Values from experiment

According to lab measurements, SiSe2 has a unit cell of a = 9.67 Å, b = 6 Å, c = 5.85 Å.

According to lab measurements, RbH (cubic) has a unit cell of a = 6.05 Å.

According to lab measurements, CdIn2Se4.15 (oP186 orthorhombic superstructure) has a unit cell of a = 17.44 Å, b = 17.44 Å, c = 17.44 Å.

In the laboratory, Ca (P63/mmc, hcp) shows a unit cell of c = 6.44 Å.

In the laboratory, Zn(H2O)6SiF6 (S6_1) shows a unit cell of a = 9.33 Å, c = 9.65 Å.

According to lab measurements, FeV (Pm-3m, CsCl type) has a unit cell of a = 2.91 Å.

In the laboratory, SnSe2 (P-3m1, CdI2 type (C6)) shows a unit cell of a = 3.81 Å.

In the laboratory, Cu0.9222Ge0.0778 (fcc) shows a unit cell of a = 3.64 Å.

In the laboratory, Mo0.475Pd0.525 (Pd-based solid solution) shows a unit cell of a = 3.9 Å.

According to lab measurements, Nd (α, hcp, structure assignment uncertain, 293 K) has a unit cell of a = 3.66 Å.

According to lab measurements, Fe2La2S5 (orthorhombic) has a unit cell of a = 4 Å, b = 16.52 Å, c = 11.39 Å.

According to lab measurements, Rb3W2Cl9 (K7_1 type) has a unit cell of a = 7.25 Å, c = 16.98 Å.

In the laboratory, Ca2NaZrSi2O7OF (woehlerite) shows a unit cell of a = 10.82 Å, b = 10.28 Å, c = 7.27 Å.

According to lab measurements, Mg10Si3O14(OH)4 (superhydrous phase B, 300 K) has a unit cell of c = 8.73 Å.

In the laboratory, AsRh (B31) shows a unit cell of a = 5.65 Å, b = 3.58 Å, c = 6 Å.

According to lab measurements, Pm2O3 (cubic) has a unit cell of a = 10.99 Å.